Experimental results

CaO (1273 K) | experimental | thermal conductivity 7.18 W/(m K)
LiCaAlF6 (P-31c, lightly Cr-doped, along a) | experimental | thermal conductivity 4.58 W/(m K)
BeO (ceramic, α, 99.5% BeO, 2.90 g/cm3, 373 K) | experimental | thermal conductivity 201 W/(m K)
Ni (Fm-3m, fcc) | experimental | thermal conductivity 92.2 W/(m K)
Sr0.95La0.05TiO3 (perovskite, approximate value, 300 K) | experimental | thermal conductivity 12 W/(m K)
FeSi (along [210], 1600 K) | experimental | thermal conductivity 17.2 W/(m K)
SiO2 (amorphous, fused silica) | experimental | thermal conductivity 1.31 W/(m K)
Al2O3 (ceramic, 99.5% pure, 293 K) | experimental | thermal conductivity 34.6 W/(m K)
SiC (ceramic, hot pressed, open porosity below 0.5%, 293 to 1373 K) | experimental | thermal conductivity 30 W/(m K)
Y2SiO5 (monoclinic, Nd-doped laser crystal) | experimental | thermal conductivity 4.5 W/(m K)
NbB2 (P6/mmm, highest literature value, may be lowered by porosity and impurities) | experimental | thermal conductivity 16.7 W/(m K)
C (diamond) | experimental | thermal conductivity 1200 W/(m K)
KAlSi3O8 (microcline, 298 K) | experimental | thermal conductivity 2.41 W/(m K)
W (1400 K) | experimental | thermal conductivity 108 W/(m K)
TiC (face centered cubic, 298 K) | experimental | thermal conductivity 20.5 W/(m K)
(SnS)1.2(TiS2)2 (lattice part, n-type, spark plasma sintered, 700 K) | experimental | thermal conductivity 0.3 W/(m K)
SiC (298 K) | experimental | thermal conductivity 125 W/(m K)
ThO2 (ceramic, 373 K) | experimental | thermal conductivity 9.42 W/(m K)
Bi (273 K) | experimental | thermal conductivity 8.374 W/(m K)
KCl (from smoothed fit to data, 360 K) | experimental | thermal conductivity 5.765 W/(m K)
Zn (573 K) | experimental | thermal conductivity 101.18 W/(m K)
Yb2Zr2O7 (1273 K) | experimental | thermal conductivity 1.8 W/(m K)
MgO (0% porosity, 373 K) | experimental | thermal conductivity 34.3 W/(m K)
In (273 to 373 K) | experimental | thermal conductivity 82.061 W/(m K)